Measured properties

Researchers measured NiO (at 589 nm, bunsenite) and found that its refractive index is 2.27.
Researchers measured Na2SO4 (visible region) and found that its refractive index is 1.48.
Researchers measured Gd2(MoO4)3 (at 632.8 nm, least principal value) and found that its refractive index is 1.8385.
When Al2O3 (R-3c, at 589 nm, corundum, ruby, Cr-doped, along c) is measured, the refractive index is 1.768.